Reported measurements

According to lab measurements, NpAs (for Np) has an ordered moment of 2.5 μB.
In the laboratory, Nd2Fe14BH4 (P42/mnm, 8j1 site, for Fe, 300 K) shows an ordered moment of 2.9 μB.
According to lab measurements, UAs (Fm-3m, for U) has an ordered moment of 1.89 μB.
In the laboratory, Ce0.9La0.1Os2Al10 (for Ce, along c) shows an ordered moment of 0.23 μB.
In the laboratory, Fe0.257Ni0.743 (fcc, for Ni) shows an ordered moment of 0.62 μB.
In the laboratory, Fe3Al (Fm-3m, DO3, A site, four Fe nearest neighbours, for Fe) shows an ordered moment of 1.46 μB.
In the laboratory, UPt3 (P63/mmc, Ni3Sn type, for U) shows an ordered moment of 0.02 μB.
According to lab measurements, YBa2Fe3O8 (P4/mmm, for Fe, 10 K) has an ordered moment of 3.8 μB.
According to lab measurements, NdCo2.5Fe1.5B (1b site, for Nd, 2 K) has an ordered moment of 1.8 μB.
In the laboratory, UBi (for U) shows an ordered moment of 3 μB.
In the laboratory, Ni3Fe (Pm-3m, Cu3Au type, ordered, for Ni) shows an ordered moment of 0.62 μB.
According to lab measurements, YCo3FeB (2c site, for Co, 300 K) has an ordered moment of 1.5 μB.
According to lab measurements, La0.95Ba0.05MnO3 (antiferromagnetic component of canted structure, Pnma setting, for Mn, along a, 4.2 K) has an ordered moment of 3.2 μB.
In the laboratory, CaFe2As2 (for Fe) shows an ordered moment of 0.8 μB.
According to lab measurements, YCo2Fe2B (2c site, for Co, 300 K) has an ordered moment of 1.6 μB.
According to lab measurements, Y2Fe12.13Si1.87B (P42/mnm, 8j2 site, for Fe, 8 K) has an ordered moment of 2.6 μB.
In the laboratory, Fe3Al (Fm-3m, ordered Fe3Al type, alpha site, four Fe and four Al nearest neighbours, for Fe, 298 K) shows an ordered moment of 1.46 μB.
According to lab measurements, Cr0.3Pt0.7 (Pm-3m, Cu3Au type, aligned opposite to Cr moment, for Pt, 298 K) has an ordered moment of 0.47 μB.
In the laboratory, UAs (Fm-3m, NaCl type, low-temperature f1A magnetic phase, for U) shows an ordered moment of 2.2 μB.
In the laboratory, KCrS2 (powder, for Cr) shows an ordered moment of 3.04 μB.
According to lab measurements, Ni3Fe (Pm-3m, Cu3Au type, ordered, for Fe) has an ordered moment of 2.97 μB.
In the laboratory, MnFe2O4 (Fd-3m, spinel, octahedral B site, for Fe, 4.2 K) shows an ordered moment of 4.6 μB.
In the laboratory, UOS (P4/nmm, PbFCl type, for U) shows an ordered moment of 2 μB.
In the laboratory, Na2NiFeF7 (for Fe, 4.2 K) shows an ordered moment of 4.93 μB.